Q: What transition pressure has been measured for CdSe (to NaCl (B1) structure)?
A: 32 kbar.

Q: What transition pressure has been measured for ZnS (increasing pressure)?
A: 162 kbar.

Q: What transition pressure has been measured for CaCO3 (CaCO3 II, to next high-pressure phase, second metastable transition of compressed calcite, 298 K)?
A: 22 kbar.

Q: What transition pressure has been measured for AgCl?
A: 67 kbar.

Task: give the experimental result for GaP (to metallic phase, pressure calibration fixed point, 298 K).
Answer: transition pressure 220 kbar

Task: give the experimental result for RbNiF3 (6H, to 3C perovskite, at high temperature).
Answer: transition pressure 20 kbar

Task: give the experimental result for AlSb (to high-pressure phase).
Answer: transition pressure 84 kbar

Q: What transition pressure has been measured for Th(SO4)2(H2O)8 (reversible, 298 K)?
A: 9.8 kbar.